La2NiO4 (stoichiometric) by measurement -> magnetic order antiferromagnetic
Co2SiO4 (Pnma, olivine) by measurement -> magnetic order antiferromagnetic
ZnCr2Se4 (Fd-3m) by measurement -> magnetic order antiferromagnetic
TmCrO3 (orthorhombic) by measurement -> magnetic order antiferromagnetic
CrI3 (rhombohedral, bulk, ferromagnetic interlayer coupling at low temperature) by measurement -> magnetic order ferromagnetic
Sc2MnRh5B2 (P4/mbm, ordered Ti3Co5B2 type, metamagnetic in applied field) by measurement -> magnetic order antiferromagnetic
Fe2O3 (R-3c, α (hematite, corundum type), below Morin transition at 260 K; weak ferromagnet above it) by measurement -> magnetic order antiferromagnetic
Ba0.75Sr0.25Fe12O19 (ceramic, M-type hexaferrite) by measurement -> magnetic order ferrimagnetic
Mn (I-43m, α, itinerant) by measurement -> magnetic order antiferromagnetic
Pt3Mn (Pm-3m, Cu3Au type, atomically ordered) by measurement -> magnetic order ferromagnetic
HoRh2Si2 (I4/mmm, ThCr2Si2 type, k = (0,0,1), moments tilted 28 deg from c at low temperature) by measurement -> magnetic order antiferromagnetic
Zn0.91Cr0.09O (film) by measurement -> magnetic order ferromagnetic